Laboratory data

Experiment gives (Ta0.9Ti0.1)3MnN4 (P63/mmc, γ'-MoC type) a unit cell of a = 3.03 Å, c = 10.57 Å.
Experiment gives SrGe2O3S2 (monoclinic) a unit cell of a = 7.38 Å, b = 9.16 Å, c = 8.77 Å.
Experiment gives Sb (R-3m, A7) a unit cell of c = 11.24 Å.
Experiments find that CrB (orthorhombic) has a unit cell of c = 2.94 Å.
Experiment gives PtTe2 (P-3m1, CdI2 type) a unit cell of a = 4.01 Å, c = 5.2 Å.
Experiment gives Cr2O3 (R-3c) a unit cell of a = 4.95 Å, c = 13.57 Å.
Experiment gives ZnCr2S4 (Fd-3m, spinel) a unit cell of a = 9.98 Å.
Experiment gives RuSi (cubic (2)) a unit cell of a = 4.7 Å.